Experimental results

composition, source, Young's modulus [GPa]
"BaSO4 (barite, along c)", experimental, 94
"Y3Al5O12 (Ia-3d, garnet, average from measured elastic constants)", experimental, 280
HfNbTaTiZr (bcc), experimental, 81
"Si3N4 (whisker, along its axis)", experimental, 379.2
"Fe (whisker, along fibre axis)", experimental, 201.04
Ni (microscale structure), experimental, 185
Si, experimental, 169
Pd (fcc), experimental, 123
"SiC (whisker, tensile modulus along whisker axis)", experimental, 480
Pd0.953Ru0.047 (polycrystal), experimental, 141
"GaAs (F-43m, zincblende, along [100])", experimental, 85.9
"Nb (bcc, 298 K)", experimental, 97
"Mo2C (ceramic, 298 K)", experimental, 533
"SiC (film, 3C, polished, 20 nm indentation depth, 298 K)", experimental, 395
Ti, experimental, 115.8
"Sn (I41/amd, polycrystal, β)", experimental, 45.6
Ru, experimental, 422
Ta (0.08 mm wire), experimental, 186.33
ZrN, experimental, 510
"Pb(Zn0.31Nb0.62Ti0.07)O3 (1/s11 at constant field, perpendicular to poling axis)", experimental, 14.8
"SiO2 (amorphous, approximate value)", experimental, 70
"Cu (film, electroplated film on TaN/oxide, air-aged, annealed 150 then 250 C, after chemical-mechanical polishing)", experimental, 139.15
"AlN (hexagonal, whisker)", experimental, 340
"Al2O3 (alumina of density 3800 kg/m3, not fully dense, 293 K)", experimental, 350
"Cu (Fm-3m, fcc)", experimental, 122.5
"W (Im-3m, bcc, 298 K)", experimental, 407
"C (monolayer, graphene, defect-free sheet, in the basal plane)", experimental, 1000
Au (298 K), experimental, 77.47
ZrC (film), experimental, 228
"Mo (fibre or wire, along its axis)", experimental, 359
Cd, experimental, 61.8
"NiAl (Pm-3m, B2 (CsCl type))", experimental, 190